Experimental results

FeS (orthorhombic, to monoclinic, high-pressure phase sequence) was studied experimentally, and its transition pressure equals 9 GPa.